Mg6Al2Si7O22(OH)2 (gedrite) | experimental | density 3.004 g/cm³
NaCu2(SO4)2OH(H2O) (C2/m, natrochalcite) | experimental | density 3.49 g/cm³
Zn3(PO4)2(H2O)4 (parahopeite) | experimental | density 3.3 g/cm³
CaAl2Fe10O19 (triclinic) | experimental | density 4.17 g/cm³